Experimental results

Experiments find that VP (NiAs type) has a unit cell of a = 3.18 Å.